compound & method & Debye temperature [K] \\
\hline
Pb0.884Cd0.116Te (Fm-3m, powder, rock-salt, from thermal expansion V(T) fit, diffraction) & experiment & 130 \\
Ar (solid, calorimetric) & experiment & 93 \\
Nb0.9V0.1 (calorimetric) & experiment & 263 \\
Ag (calorimetric) & experiment & 228 \\
Na (from heat capacity at T near half the Debye temperature, calorimetric) & experiment & 150 \\
La1.85Ba0.15CuO4 (nominal O4, calorimetric) & experiment & 359 \\
C (Fd-3m, diamond) & experiment & 2340 \\
Yb (elastic, 298 K) & experiment & 114 \\
TiN & experiment & 867 \\
Os (measured at about half the Debye temperature) & experiment & 500 \\
Cu (Debye fit where heat capacity is half the Dulong-Petit value, calorimetric) & experiment & 315 \\
NaCl (Fm-3m, rock-salt, elastic) & experiment & 289 \\